Experimental results

As measured, CsC24 (stage 2, two-layer repeat) is found to have a unit cell of c = 18.51 Å. Ni2Si (θ, hexagonal) was studied experimentally, and its unit cell equals a = 3.805 Å, c = 4.89 Å. As measured, Cu2S (II, high-chalcocite, hexagonal, 425 K) is found to have a unit cell of a = 3.961 Å, c = 6.722 Å. ZrCr2 (Fd-3m, MgCu2 type) was studied experimentally, and its unit cell equals a = 7.193 Å. SrFe2As2 (orthorhombic, 150 K) was studied experimentally, and its unit cell equals a = 5.569 Å, b = 5.512 Å, c = 12.298 Å. As measured, (NO)3Sm2(NO3)9 (P4132) is found to have a unit cell of a = 13.458 Å. Cu2SiS3 (monoclinic) was studied experimentally, and its unit cell equals a = 6.333 Å. Al8C3N4 was studied experimentally, and its unit cell equals a = 3.211 Å.